Reported measurements

- TlSe: electronic permittivity (measured) 12
- AlP (cubic): electronic permittivity (measured) 7.6
- PbTe (electronic contribution only): electronic permittivity (measured) 30
- GaP (cubic): electronic permittivity (measured) 9.1
- NaF (square of refractive index): electronic permittivity (measured) 1.7
- C (Fd-3m, diamond): electronic permittivity (measured) 5.66
- LiBr (square of refractive index): electronic permittivity (measured) 3.22
- Cu2Te (hexagonal): electronic permittivity (measured) 17
- CdTe (300 K): electronic permittivity (measured) 7.05
- Bi2S3 (in the basal plane): electronic permittivity (measured) 9
- NdGaO3 (substrate crystal, 298 K): electronic permittivity (measured) 4.08
- SnSe (orthorhombic, along c): electronic permittivity (measured) 16